{"formula": "NbSi2 (hexagonal)", "source": "experimental", "linear thermal expansion coefficient [10⁻⁶/K]": 8.4}
{"formula": "Po (298 K)", "source": "experimental", "linear thermal expansion coefficient [10⁻⁶/K]": 20}
{"formula": "Cu0.581Ni0.419 (82 to 289 K)", "source": "experimental", "linear thermal expansion coefficient [10⁻⁶/K]": 12.22}
{"formula": "Al2O3 (R-3c, ceramic, α (corundum), 99% Al2O3 ceramic)", "source": "experimental", "linear thermal expansion coefficient [10⁻⁶/K]": 8.1}
{"formula": "Mn2O3 (cubic, 293 K)", "source": "experimental", "linear thermal expansion coefficient [10⁻⁶/K]": 5.8}
{"formula": "GaP (cubic)", "source": "experimental", "linear thermal expansion coefficient [10⁻⁶/K]": 4.65}
{"formula": "Yb2O3 (approximate, one value for several rare-earth oxides, 933 to 1803 K)", "source": "experimental", "linear thermal expansion coefficient [10⁻⁶/K]": 9.4}
{"formula": "Nd2(WO4)3 (monoclinic, mean linear)", "source": "experimental", "linear thermal expansion coefficient [10⁻⁶/K]": 7.96}
{"formula": "U0.025Zr0.975C0.958 (ceramic, 300 to 2400 K)", "source": "experimental", "linear thermal expansion coefficient [10⁻⁶/K]": 7.8}
{"formula": "Pt0.798Ir0.202 (82 to 289 K)", "source": "experimental", "linear thermal expansion coefficient [10⁻⁶/K]": 7.69}
{"formula": "BaCe0.7Zr0.1Y0.1Yb0.1O3 (ceramic, in air, oxygen-deficient (O3-delta))", "source": "experimental", "linear thermal expansion coefficient [10⁻⁶/K]": 9.1}
{"formula": "SiC (6H)", "source": "experimental", "linear thermal expansion coefficient [10⁻⁶/K]": 5.12}
{"formula": "WC (1673 K)", "source": "experimental", "linear thermal expansion coefficient [10⁻⁶/K]": 5.8}
{"formula": "ZnO (P63mc, wurtzite, tetrapod whiskers)", "source": "experimental", "linear thermal expansion coefficient [10⁻⁶/K]": 4}
{"formula": "CdSe (hexagonal, point group 6mm, along c, 77 to 298 K)", "source": "experimental", "linear thermal expansion coefficient [10⁻⁶/K]": 2.45}
{"formula": "AlN (ceramic, 298 to 773 K)", "source": "experimental", "linear thermal expansion coefficient [10⁻⁶/K]": 5.2}
{"formula": "Ag0.81In0.14Cd0.05 (15 mass% In, 5 mass% Cd, 673 K)", "source": "experimental", "linear thermal expansion coefficient [10⁻⁶/K]": 22.5}
{"formula": "NbC (cubic, 293 to 1273 K)", "source": "experimental", "linear thermal expansion coefficient [10⁻⁶/K]": 6.5}
{"formula": "Ti (commercial purity, 293 to 473 K)", "source": "experimental", "linear thermal expansion coefficient [10⁻⁶/K]": 8.6}
{"formula": "Ta (bcc, room temperature or 0-100 C mean)", "source": "experimental", "linear thermal expansion coefficient [10⁻⁶/K]": 6.5}
{"formula": "Al2O3 (polycrystal, 273 to 1000 K)", "source": "experimental", "linear thermal expansion coefficient [10⁻⁶/K]": 7.83}
{"formula": "Al2O3 (R-3c, corundum, 273 to 373 K)", "source": "experimental", "linear thermal expansion coefficient [10⁻⁶/K]": 6.5}
{"formula": "ZrC (film, fcc)", "source": "experimental", "linear thermal expansion coefficient [10⁻⁶/K]": 6.93}
{"formula": "LaBa0.5Sr0.25Ca0.25Co2O5 (ceramic, A-site ordered double perovskite, tetragonal, oxygen content 5+delta, includes expansion from oxygen loss, 303 to 1123 K)", "source": "experimental", "linear thermal expansion coefficient [10⁻⁶/K]": 20}